When Hg0.8Tl0.2Ba2Ca2Cu3O8.111 (ceramic, zero resistance, as sintered) is measured, the superconducting temperature is 125 K. When Nb3Ge (A-15) is measured, the superconducting temperature is 23 K. When La1.6Sr0.4CaCu2O6 (polycrystal, annealed in 20 atm oxygen, highest observed) is measured, the superconducting temperature is 60 K. Researchers measured PuRhGa5 (P4/mmm, HoCoGa5 type) and found that its superconducting temperature is 8.7 K. Researchers measured DyNi2B2C (I4/mmm) and found that its superconducting temperature is 6 K. When GdBaSrCu3O7 (approximate maximum value) is measured, the superconducting temperature is 86 K. When Tl2Ba2CuO6 (approximate, doping-dependent sample) is measured, the superconducting temperature is 20 K. When In3Sn (approximate value) is measured, the superconducting temperature is 5.5 K. Researchers measured Mo0.5V0.5 and found that its superconducting temperature is 0.11 K. Researchers measured Be (P63/mmc, hcp) and found that its superconducting temperature is 0.03 K. Researchers measured LuRh4B4 (Ccce, orthorhombic LuRh4B4 type) and found that its superconducting temperature is 6.2 K. When CHf0.3Mo0.7 (Fm-3m, B1) is measured, the superconducting temperature is 5.5 K. When MgC(Ni0.98Fe0.02)3 (powder, cubic MgCNi3 type, approximate) is measured, the superconducting temperature is 3 K. When NbN (wire, extrapolated to zero field from fields above 100 Oe; actual zero-field value some tenths of a kelvin higher) is measured, the superconducting temperature is 15.46 K. When La1.85Sr0.15CuO4 (polycrystal, average of several reports) is measured, the superconducting temperature is 37 K. When MoN is measured, the superconducting temperature is 14.3 K.